{"formula": "GaAs0.5Sb0.5", "source": "experimental", "band gap [eV]": 0.8}
{"formula": "SiC (F-43m, 3C, indirect, below 5 K)", "source": "experimental", "band gap [eV]": 2.4}